Laboratory data

Experiments find that EuSe (Fm-3m, rock salt, 0 K) has a saturation moment per atom of 3.5 μB.
Experiments find that EuRu4Sb12 (polycrystal, filled skutterudite, saturated above 1 T, 2.1 K) has a saturation moment per atom of 0.36 μB.
Experiment gives CrO2 (P42/mnm, rutile, low temperature) a saturation moment per atom of 0.67 μB.
Experiment gives CuFe2O4 (Fd-3m, inverse spinel, saturation at absolute zero, quenched from 1268 K) a saturation moment per atom of 0.34 μB.
Experiments find that Nd3Co13B2 has a saturation moment per atom of 1.2 μB.
Experiment gives Y3Fe4.7Mn0.3O11.7F0.3 (Ia-3d, garnet, 0 K) a saturation moment per atom of 0.25 μB.
Experiment gives Er5Si4 (maximum observed, may be below full saturation) a saturation moment per atom of 3.4 μB.
Experiment gives Pr2Co14BH3.7 (powder, extrapolated to 1/H = 0, 295 K) a saturation moment per atom of 0.99 μB.
Experiment gives Fe0.475Co0.475Mn0.05 a saturation moment per atom of 2.4 μB.
Experiments find that CrI3 (R-3, BiI3 type) has a saturation moment per atom of 0.78 μB.
Experiment gives Mg1.2Fe1.6Ti0.2O4 (Fd-3m, polycrystal, spinel, slowly cooled) a saturation moment per atom of 0.18 μB.
Experiment gives Mg1.3Fe1.4Sn0.3O4 (Fd-3m, spinel, slowly cooled) a saturation moment per atom of 0.17 μB.